Experimental results

Measurements on LiCl yield a heat of fusion of 19.83 kJ/mol. Measurements on AuSn yield a heat of fusion of 28.4 kJ/mol. By experiment, one obtains for Cu2S a heat of fusion of 9.6 kJ/mol. Measurements on Sm (cubic) yield a heat of fusion of 8.62 kJ/mol. Measurements on PbI2 yield a heat of fusion of 21 kJ/mol. Measurements on Ni (99.98% pure) yield a heat of fusion of 16.9 kJ/mol. Measurements on AsS yield a heat of fusion of 6.1 kJ/mol. By experiment, one obtains for Al a heat of fusion of 10.45 kJ/mol. Measurements on In (face-centred tetragonal) yield a heat of fusion of 3.27 kJ/mol. By experiment, one obtains for Zn (hcp) a heat of fusion of 7.23 kJ/mol. Measurements on KOH (cubic) yield a heat of fusion of 9.37 kJ/mol. Measurements on V2O5 yield a heat of fusion of 64.5 kJ/mol. By experiment, one obtains for Cu0.978Ge0.022 (α(Cu) solid solution) a heat of fusion of 12.729 kJ/mol. Measurements on Cl2 (solid) yield a heat of fusion of 6.61 kJ/mol. By experiment, one obtains for MnO a heat of fusion of 43.96 kJ/mol. By experiment, one obtains for MgCl2 a heat of fusion of 43 kJ/mol.